Values from experiment

Experiments find that Ge (acceptor, ground state, for In) has a defect level above the valence band of 12 meV.
Experiments find that GaAs (acceptor, hole binding energy, approximate, for Mn) has a defect level above the valence band of 113 meV.
Experiments find that ZnSe (acceptor, anion site, for P) has a defect level above the valence band of 600 meV.
Experiments find that SiC (P63mc, 4H, acceptor, hexagonal Si site, for Al) has a defect level above the valence band of 198 meV.
Experiment gives Al0.075Ga0.925N (acceptor, thermal activation energy, for Mg) a defect level above the valence band of 180 meV.
Experiment gives CdSe (acceptor, for P) a defect level above the valence band of 120 meV.
Experiment gives ZnSe (acceptor, for N) a defect level above the valence band of 110 meV.
Experiment gives Ge (acceptor, for B) a defect level above the valence band of 11 meV.
Experiment gives In0.53Ga0.47As (shallow acceptor, for C) a defect level above the valence band of 13 meV.
Experiment gives Ge (high-purity Ge grown in hydrogen, second of two levels, for divacancy-hydrogen complex) a defect level above the valence band of 200 meV.
Experiment gives GaN (acceptor, thermal ionization energy, for Mg) a defect level above the valence band of 160 meV.
Experiments find that GaAs (acceptor, for Zn, 5 K) has a defect level above the valence band of 31 meV.
Experiments find that Si (acceptor, ground state, for In) has a defect level above the valence band of 157 meV.
Experiments find that SiC (F-43m, 3C, acceptor, Si site, for Al) has a defect level above the valence band of 250 meV.
Experiment gives GaAs (acceptor, As site, low concentration, for Si) a defect level above the valence band of 35 meV.
Experiment gives Hg0.715Cd0.285Te (film, acceptor, for Hg vacancy, 4.2 K) a defect level above the valence band of 11 meV.
Experiments find that SiC (F-43m, zincblende, acceptor, impurity activation energy, for Al) has a defect level above the valence band of 275 meV.
Experiments find that InP (acceptor, cation site, for Zn) has a defect level above the valence band of 47 meV.
Experiments find that Ge (acceptor, ionization energy, for Tl) has a defect level above the valence band of 13 meV.
Experiments find that ZnO (film, acceptor, P-implanted and annealed, thermal quenching of free-to-acceptor peak, for P) has a defect level above the valence band of 120 meV.
Experiment gives Si (acceptor, for Au) a defect level above the valence band of 584 meV.
Experiment gives InAs (acceptor, As site, for Si) a defect level above the valence band of 20 meV.
Experiment gives GaAs (acceptor, B on As site, -/2- transition, for B) a defect level above the valence band of 203 meV.
Experiment gives Si (interstitial, acceptor, optical line series limit, for Mn, 2 K) a defect level above the valence band of 1050 meV.
Experiments find that GaSb (acceptor, for Ge, 1.8 K) has a defect level above the valence band of 9.5 meV.
Experiment gives Si (acceptor, for In) a defect level above the valence band of 157 meV.
Experiment gives GaN (acceptor, N site (B-band), for Zn) a defect level above the valence band of 650 meV.
Experiments find that GaAs (film, acceptor, p about 1e16 cm-3, Mn-contaminated layer, for Mn) has a defect level above the valence band of 97 meV.
Experiments find that GaN (film, acceptor, for Mg) has a defect level above the valence band of 250 meV.
Experiment gives GaN (P63mc, film, wurtzite, acceptor, optical ionization energy, for Mg, 2 K) a defect level above the valence band of 209 meV.
Experiment gives GaN (film, wurtzite, acceptor, Mg about 1e19 cm-3, from fit to 300-800 K hole population, compensation neglected, for Mg) a defect level above the valence band of 172 meV.
Experiment gives CdTe (acceptor, substitutional, for Cu) a defect level above the valence band of 147 meV.